RbNdTa₂O₇ has a 4.54 eV band gap.

With a band gap of around 2.65 eV, Nd₂S₃ is a semiconductor.